Reported measurements

As measured, HfB2 (hot hardness, 873 K) is found to have a not stated hardness of 10 GPa.